Experimental results

Experiment gives KBr (3p, for K) a core-level binding energy of 17 eV.

Experiments find that Ga2O3 (film, β, 2s, for O) has a core-level binding energy of 24 eV.

Experiment gives Ga2O3 (powder, 3p1/2, C 1s at 284.6 eV, for Ga) a core-level binding energy of 108.9 eV.

Experiment gives Y (3d5/2, for Y) a core-level binding energy of 156 eV.